composition	Debye temperature (measured) [K]
CuInTe2 (T to 0 K limit)	191.4
InAs (listed as high-temperature value)	234
Li2Pt3B (calorimetric)	240
W (fit where Cv is about half the Dulong-Petit value, calorimetric)	310
Au (from elastic constants extrapolated to 0 K, elastic, 0 K)	161.6
Os (P63/mmc, hcp, 298 K)	400
Pb (from heat capacity at T near half the Debye temperature, calorimetric)	86
NaI (Fm-3m, NaCl structure, elastic, 298 K)	167